Experimental results

Researchers measured K3MoOS3Cl (at 1320 nm, orthorhombic, d31, magnitude; sign opposite to d33) and found that its second-harmonic coefficient is 0.96 pm/V.
When KNbO3 (at 1064 nm, d32, relative to quartz d11) is measured, the second-harmonic coefficient is 13.7 pm/V.
Researchers measured Te (d11) and found that its second-harmonic coefficient is 517 pm/V.
Researchers measured GaP (F-43m, zincblende, d14) and found that its second-harmonic coefficient is 75 pm/V.
Researchers measured Li2SO4(H2O) (at 1064 nm, d34, relative to quartz d11) and found that its second-harmonic coefficient is 0.25 pm/V.
Researchers measured Ba2NaNb5O15 (at 1060 nm, d24) and found that its second-harmonic coefficient is -13.2 pm/V.
Researchers measured LiNbO3 (at 1064 nm, d333) and found that its second-harmonic coefficient is 25.2 pm/V.
When LiIO3 (at 1064 nm, d33) is measured, the second-harmonic coefficient is 5 pm/V.